Measurements on Gd2(MoO4)3 (orthorhombic, point group mm2) yield a piezoelectric coefficient d32 of 0.2 pC/N.
By experiment, one obtains for BaMgF4 a piezoelectric coefficient d32 of -4.1 pC/N.